When Mn2O3 (given as specific gravity) is measured, the density is 4.81 g/cm³.